Measured properties

compound & method & piezoelectric coefficient d11 [pC/N] \\
\hline
La3Ga5SiO14 (Ca3Ga2Ge4O14 type) & experiment & 6.2 \\
La3Ga5SiO14 (langasite) & experiment & 6.2 \\
SiO2 (α-quartz, magnitude, sign printed as ±) & experiment & 2.3 \\